Reported measurements

As measured, USi3 (Pm-3m) is found to have a density of 8.11 g/cm³.